YbCuAl
Band gap: 0 eV

AlP
Band gap: 2.45 eV